Measurements on CaSiO3 (at 589 nm, wollastonite, natural, near-ideal composition, least principal value) yield a refractive index of 1.617. By experiment, one obtains for CaTiSiO5 (C2/c, at 656.3 nm, titanite, greatest principal value) a refractive index of 1.9933. By experiment, one obtains for Ca2Fe(PO4)2(H2O)4 (at 589 nm, anapaite, greatest principal value) a refractive index of 1.649. By experiment, one obtains for SiO2 (at 589 nm, α-quartz (high-temperature, hexagonal), high-temperature form, in the basal plane) a refractive index of 1.538. Measurements on Pb4CuSO4(OH)8 (at 589 nm, elyite, greatest principal value) yield a refractive index of 1.994. Measurements on ZnSO4(H2O)6 (at 589 nm, bianchite, greatest principal value) yield a refractive index of 1.49. By experiment, one obtains for CdCO3 (R-3c, at 589 nm, otavite, calcite type, in the basal plane) a refractive index of 1.851. Measurements on Y3Al5O12 (Ia-3d, at 1338 nm, garnet, approximate, 1% Nd-doped, at laser wavelength) yield a refractive index of 1.81. By experiment, one obtains for Rb4Ce(SO4)4(H2O)3 (at 589 nm, greatest principal value) a refractive index of 1.591. By experiment, one obtains for LiTaO3 (at 633 nm, interpolated in wavelength from measured data, in the basal plane, 298 K) a refractive index of 2.177. Measurements on SiC (at 2000 nm, in the basal plane) yield a refractive index of 2.57. Measurements on SiO2 (at 656.3 nm, quartz, relative to air, in the basal plane, 291 K) yield a refractive index of 1.5419. By experiment, one obtains for NaCaB5O7(OH)4(H2O)3 (P21/c, at 589 nm, probertite, middle principal value) a refractive index of 1.525. By experiment, one obtains for RbBr (Fm-3m, at 656 nm, rock-salt) a refractive index of 1.5483. By experiment, one obtains for K0.77Na0.23AlSi3O8 (at 589 nm, sanidine, natural zoned crystal, core, greatest principal value) a refractive index of 1.527. By experiment, one obtains for Be(NH2SO3)2 (at 589 nm, least principal value) a refractive index of 1.552. By experiment, one obtains for CaCO3 (R-3c, at 214.4 nm, calcite, in the basal plane, 291 K) a refractive index of 1.8459. Measurements on Cd3Ga2(GeO4)3 (at 589 nm) yield a refractive index of 1.96. Measurements on Mg2Al14O23 (spinel) yield a refractive index of 1.69. Measurements on ZnCO3 (R-3c, at 589 nm, smithsonite, along c, 298 K) yield a refractive index of 1.618. Measurements on TlI (at 589 nm, cubic) yield a refractive index of 2.78. Measurements on Ge (low-energy (long-wavelength) limit) yield a refractive index of 4. Measurements on NH4Nd(SO4)2(H2O)4 (at 589 nm, middle principal value) yield a refractive index of 1.54. Measurements on Ge (3-12 um wavelength range) yield a refractive index of 4. Measurements on CuAs2O4 (at 589 nm, trippkeite, along c) yield a refractive index of 2.12. By experiment, one obtains for KAlSiO4 (at 589 nm, kaliophilite, in the basal plane) a refractive index of 1.53. Measurements on NaCaB5O9(H2O)8 (at 589 nm, ulexite, middle principal value) yield a refractive index of 1.504. Measurements on NaPO3 (amorphous, at 589.3 nm, melt-quenched metaphosphate glass, nominal composition) yield a refractive index of 1.484. By experiment, one obtains for NaCaB5O6(OH)6(H2O)5 (at 589 nm, ulexite, anisotropic crystal) a refractive index of 1.5. By experiment, one obtains for NaF (Fm-3m, n infinity, electronic long-wavelength limit) a refractive index of 1.32. Measurements on CaAl2(Al2Si2O10)(OH)2 (at 589 nm, margarite, middle principal value) yield a refractive index of 1.645. By experiment, one obtains for Pb5(AsO4)3Cl (at 589 nm, mimetite, mineral) a refractive index of 2.1.